Reported measurements

## Pr2PbSe4 (cubic)
Experimental results
unit cell: a = 8.992 Å

## Ag0.87K0.13SbO3 (R-3, powder, ilmenite)
Experimental results
unit cell: a = 5.323 Å, c = 16.698 Å

## Mg2GeS4 (orthorhombic)
Experimental results
unit cell: c = 6.07 Å

## Cs3Sm2Br9 (R-3c, powder, Cs3Tl2Cl9 type)
Experimental results
unit cell: a = 13.797 Å, c = 19.37 Å

## Cs2Mo6S6 (P63/m, Tl2Mo6Se6 type)
Experimental results
unit cell: a = 9.26 Å, c = 4.425 Å

## AmBe13 (Fm-3c, NaZn13 type)
Experimental results
unit cell: a = 10.283 Å

## Sn2P2S6 (monoclinic)
Experimental results
unit cell: a = 6.525 Å, b = 7.481 Å, c = 9.364 Å

## HoNi2B2C (I4/mmm, 298 K)
Experimental results
unit cell: c = 10.56 Å

## K2S4 (triclinic cell)
Experimental results
unit cell: a = 6.88 Å, b = 12.284 Å, c = 13.837 Å

## La5Si3
Experimental results
unit cell: a = 7.95 Å

## Pb2Rh (I4/mcm, CuAl2 type (C16))
Experimental results
unit cell: a = 6.65 Å, c = 5.85 Å

## TlF (B24)
Experimental results
unit cell: a = 5.19 Å, b = 5.506 Å, c = 6.092 Å

## Li2Ga2GeS6 (orthorhombic)
Experimental results
unit cell: a = 12.08 Å

## Hf0.487Zr0.513TiO4 (ceramic, low-temperature form, slowly cooled from 1200 C)
Experimental results
unit cell: a = 4.782 Å, b = 5.495 Å, c = 5.035 Å

## Ni52Mn25Ga23 (7M martensite, monoclinic cell in cubic parent axes, gamma 90.5 deg)
Experimental results
unit cell: a = 6.14 Å, b = 5.78 Å, c = 5.51 Å

## Tl0.5Bi0.5Sr2CuO5 (P4/mmm, ceramic, tetragonal, quenched from 850 C, oxygen content 5±δ)
Experimental results
unit cell: a = 3.747 Å, c = 9.052 Å